Experiment gives HfO2 (fluorite, for Hf-O) a bond length of 2.21 Å. Experiments find that Ba(ClO3)2(H2O) (for Cl-O) has a bond length of 1.485 Å. Experiment gives PtTe2 (CdX2 type, for Pt-Te) a bond length of 2.676 Å. Experiment gives SrTi(PO4)2 (C2/c, shortest of several distances, for Sr-O, 298 K) a bond length of 2.62 Å.